Reported measurements

[experimental] Cu2(SO4)O (C2/m, dolerophanite, measured specific gravity): density = 4.17 g/cm³
[experimental] Fe2SiO4 (olivine, 298 K): density = 4.39 g/cm³
[experimental] La0.9Pb0.1Fe0.5Ti0.5O3 (powder, orthorhombic perovskite, X-ray density): density = 6.77 g/cm³
[experimental] Nb2O5 (specific gravity, crystals from hydrosulphate fusion): density = 4.568 g/cm³
[experimental] (ZrO2)0.97(Y2O3)0.03 (ceramic, tetragonal): density = 6 g/cm³
[experimental] HgS (α' (black)): density = 7.7 g/cm³
[experimental] TiN (cubic): density = 5.43 g/cm³
[experimental] Al2O3 (α, listed as specific gravity): density = 3.94 g/cm³
[experimental] La (α): density = 6.162 g/cm³
[experimental] Ni11As8 (P41212, maucherite (tetragonal), 298 K): density = 8.0343 g/cm³
[experimental] BaSO4 (specific gravity relative to water): density = 4.5 g/cm³
[experimental] NaTaO3 (perovskite type): density = 7.119 g/cm³
[experimental] Eu3Fe5O12 (Ia-3d, garnet): density = 6.28 g/cm³
[experimental] Na2Mg(SO4)2(H2O)4 (blödite): density = 2.23 g/cm³
[experimental] Cs8Mo30S32 (R-3, X-ray density from lattice parameters): density = 5.13 g/cm³
[experimental] Na3VF6 (P21/c, powder, cryolite): density = 3.09 g/cm³